compound	linear thermal expansion coefficient (experimental) [10⁻⁶/K]
CdTe	5.31
C (P63/mmc, graphite, along a, 298 K)	-1.5
NaClO3 (373 K)	48.8
ZrB2 (ceramic, hexagonal, approximate)	6.88
MgAl2O4 (Fd-3m, spinel, 373 to 1173 K)	8.9
Ti (20 K)	0.098
SrB2O4 (along a)	4
Al2O3 (sapphire, along c)	7.3
Mo (373 K)	5
Al2O3 (abrasive grain)	8.6
Dy (close packed hexagonal, 298 to 1273 K)	12.3
Be13Zr (1600 K)	22.1
NaClO3 (305 K)	44.78
B4C (1773 K)	7
Ta (600 K)	6.95
W (mean up to 100 C)	4.6
W (173 to 373 K)	4
Yb2O3 (approximate, one value for several rare-earth oxides, 298 to 933 K)	8.1
CaWO4 (along c, 80 to 300 K)	12.7
(ZrO2)0.97(Y2O3)0.03	10.8
WSi2 (298 to 1273 K)	8.31
Ir (Fm-3m, fcc (A1), 273 to 373 K)	6.5
KAlSi2O6 (leucite)	25
Si3N4 (mixture of α and β)	2.75